- YNi (Pnma, FeB type): melting point (measured) 1070 °C
- Ba6Nb2O11: melting point (measured) 1925 °C
- (Fe0.22Co0.78)3V (ordered L1_2 phase only below 950 C): melting point (measured) 1400 °C
- SeO2F2: melting point (measured) -99.5 °C
- SiO2 (crystalline SiO2): melting point (measured) 1730 °C
- LaCl3 (in quartz crucible): melting point (measured) 859 °C
- CaSO4(Na2SO4)3: melting point (measured) 949 °C
- WC (incongruent (peritectic, with graphite)): melting point (measured) 2776 °C
- Cu0.345Zn0.655 (I-43m, γ, D8_2 cubic, 65.3-65.7 at% Zn, midpoint of solidification range): melting point (measured) 790 °C
- Al(NO3)3(H2O)9: melting point (measured) 72 °C
- Bi2O3 (rhomb.): melting point (measured) 820 °C
- K3VF6: melting point (measured) 1175 °C
- TiCo (Pm-3m, CsCl structure, congruent, assessed phase diagram): melting point (measured) 1325 °C
- Tl4PbTe3 (congruent): melting point (measured) 594 °C
- Ba2Si3O8: melting point (measured) 1450 °C
- PtF4: melting point (measured) 600 °C